Laboratory data

- Au (chemical diffusion from 8.77 at.% Ag alloy, for Ag, 1079 to 1290 K): diffusion prefactor D0 (measured) 0.024 cm²/s
- Ni (for C): diffusion prefactor D0 (measured) 0.12 cm²/s
- Mo0.02U0.98 (γ, interdiffusion, for Mo, 1123 to 1323 K): diffusion prefactor D0 (measured) 2.2 cm²/s
- FeO (Fm-3m, polycrystal, wüstite, for Fe, 970 to 1270 K): diffusion prefactor D0 (measured) 0.014 cm²/s
- Mo (chemical diffusion, supersaturated solid solution, for N, 1773 to 2273 K): diffusion prefactor D0 (measured) 0.003 cm²/s
- Co (for Ni): diffusion prefactor D0 (measured) 3.35 cm²/s
- C (for Ag, in the basal plane, 1023 to 1323 K): diffusion prefactor D0 (measured) 9280 cm²/s
- GaAs (for S, 700 to 1250 K): diffusion prefactor D0 (measured) 0.0185 cm²/s